Experimental results

When Pb0.5Ca0.5Al0.5Nb0.5O3 (ceramic, at microwave frequency) is measured, the static permittivity is 30.
Researchers measured KF (Fm-3m, NaCl structure, 350 K) and found that its static permittivity is 5.6.
When LiNbO3 (film, polycrystalline, random orientation, ion-beam sputtered on n-Si) is measured, the static permittivity is 29.
When RbHSO4 (epsilon22 component, at 100 kHz, 298 K) is measured, the static permittivity is 8.
Researchers measured AgCN (at 1 MHz, 298 K) and found that its static permittivity is 5.6.
When LiCl (Fm-3m, NaCl type) is measured, the static permittivity is 12.
Researchers measured Ba2La3Ti3TaO15 (ceramic, microwave frequency) and found that its static permittivity is 45.
When CaMgSi2O6 (C2/c, diopside, at 1 MHz) is measured, the static permittivity is 8.6.
Researchers measured Li2B4O7 (constant strain (clamped), along c, 298 K) and found that its static permittivity is 8.1.
Researchers measured LiNbO3 (eps33, constant stress, along c) and found that its static permittivity is 30.
Researchers measured BN (hexagonal, CVD bulk, at 4.8 GHz, 293 to 773 K) and found that its static permittivity is 5.1.
Researchers measured CaTi0.4Mg0.2Nb0.4O3 (ceramic, microwave frequency) and found that its static permittivity is 48.
When Bi2O3 (ceramic, at 1 MHz, weak field, 298 K) is measured, the static permittivity is 30.
When PbCO3 (at 1 kHz, 288 K) is measured, the static permittivity is 19.
Researchers measured BeO (ceramic, purity > 99%) and found that its static permittivity is 6.5.
Researchers measured BaDy0.5Ta0.5O3 (ceramic, microwave frequency) and found that its static permittivity is 34.
Researchers measured KTiOAsO4 (orthorhombic, unclamped, along a) and found that its static permittivity is 12.
Researchers measured Al2O3 (film, 500 nm gate dielectric film) and found that its static permittivity is 9.
When SiO2 (amorphous, vitreous silica, at 1 kHz, synthetic Type III, 573 K) is measured, the static permittivity is 3.9.
When (Bi0.5Na0.5)0.94Ba0.06TiO3 (ceramic, poled, eps33 at constant stress) is measured, the static permittivity is 776.
When CdS (P63mc, wurtzite, in the basal plane) is measured, the static permittivity is 9.3.
When TiTe3O8 (ceramic, at 5 GHz, 5% porosity, 298 K) is measured, the static permittivity is 50.
Researchers measured Ba(Sm0.5Nb0.5)O3 (ceramic, at 7.1 GHz) and found that its static permittivity is 40.
Researchers measured Pb5Ge3O11 (in the basal plane) and found that its static permittivity is 22.